- Cd2Co2F6S (Fd-3m, pyrochlore): unit cell (lab-measured) a = 10.686 Å
- Mg3Zn2Cu2Al2 (hexagonal): unit cell (lab-measured) a = 5.14 Å, c = 8.41 Å
- Ni(NH3)6(BF4)2 (Fm-3m, K2PtCl6 type): unit cell (lab-measured) a = 11.27 Å
- Co2Hf (Fd-3m, C15, 298 K): unit cell (lab-measured) a = 6.896 Å
- BaTbO3 (cubic perovskite): unit cell (lab-measured) a = 4.285 Å
- NbC0.884 (fcc, 293 K): unit cell (lab-measured) a = 4.469 Å
- Ti0.1Ru0.9 (P63/mmc, hcp): unit cell (lab-measured) a = 2.713 Å, c = 4.287 Å
- CuPd (Pm-3m, CsCl type): unit cell (lab-measured) a = 2.988 Å